Laboratory data

| formula | density [g/cm³], experimental |
|---|---|
| TlPd3O4 (Fm-3m, cubic) | 8.74 |
| Mg(H3O)2(UO2SiO4)2(H2O)4 (C2/m, sklodowskite) | 3.64 |
| VO(OH)2 (duttonite) | 3 |
| TbB4 (P4/mbm, powder, ThB4 type, X-ray density) | 6.57 |
| Fe1.08Zn0.47Mg0.20Mn0.25(SO4)2(OH)(H2O)7 (P21/c, botryogen) | 2.19 |
| PmBr3 (orthorhombic) | 5.38 |
| Rb2O | 4 |
| BeO (ceramic, sintered) | 3.03 |
| CaMg(CO3)2 (R-3, dolomite, mineral, specific gravity) | 2.86 |
| Au5Sn (ζ′, hcp) | 17.08 |
| TaC (Fm-3m, NaCl type, theoretical density) | 14.53 |
| MoN (hexagonal, theoretical (fully dense) density) | 9.18 |
| FeAsS (arsenopyrite, given as specific gravity) | 6.07 |
| TiO2 (anatase) | 3.8 |
| NaCaAlF6(H2O) (pachnolite) | 2.98 |
| VO (Fm-3m, rock-salt, highly defective lattice with vacancies, 298 K) | 5.55 |
| AgI (iodyrite, hexagonal) | 5.7 |
| Cu2O (cuprite, specific gravity) | 6.1 |
| Ge (573 K) | 5.297 |
| Cu9Al4 (P-43m, D8_3) | 6.85 |
| HfN (fcc) | 13.9 |
| Sr3MgNb2O9 (ceramic, hexagonal perovskite) | 5.378 |
| Na2S2O3 | 2.3 |
| Mn (α, cubic, 293 K) | 7.43 |
| PbCrO4 | 5.96 |
| H8V6O16 (C2/m, doloresite, calculated from X-ray cell) | 3.44 |
| Rb2NaMoF6 (Fm-3m, powder, elpasolite) | 4.13 |
| MgSiO3 (enstatite) | 3.21 |
| Fe0.7Co0.3 (bcc) | 8 |
| CuPtAsS2 (Ama2, daomanite) | 7.57 |
| CaMgFe(PO4)2(OH)(H2O)4 (Pbca, segelerite, calculated from X-ray cell) | 2.61 |
| ZnAl2O4 (Fd-3m, spinel) | 4.615 |